In the laboratory, SiC (F-43m, 3C, 300 K) shows a breakdown field of 1.2 MV/cm. In the laboratory, SiO2 (amorphous, fused quartz) shows a breakdown field of 0.25 MV/cm. In the laboratory, SiC (F-43m, 3C, 298 K) shows a breakdown field of 2 MV/cm. In the laboratory, SiO2 (film, thermal oxide grown at 1100 C) shows a breakdown field of 10 MV/cm.